Task: give the experimental result for (NH4)3ZnCl5 (at 589 nm).
Answer: refractive index 1.538